Values from experiment

[experimental] BiMnO3 (perovskite): Curie temperature = 105 K
[experimental] NiZrF6(H2O)6 (NiSnCl6(H2O)6 type, trigonal): Curie temperature = 0.19 K
[experimental] Fe2Ge: Curie temperature = 478 K
[experimental] Fe3C (bulk, approximate): Curie temperature = 483 K